| Material | Band gap (eV) |
|---|---|
| In2O3(ZnO)3 | 2.6 |
| Ga0.75In0.25Sb | 0.5 |